As measured, FeSbS (P21/c, arsenopyrite type, longest of three Fe-S bonds, for Fe-S) is found to have a bond length of 2.244 Å. LaOF (CaF2 type, for La-(O,F)) was studied experimentally, and its bond length equals 2.492 Å. Mo (for Mo-Mo) was studied experimentally, and its bond length equals 2.723 Å. GaSb (F-43m, zinc blende, for Ga-Sb) was studied experimentally, and its bond length equals 2.638 Å.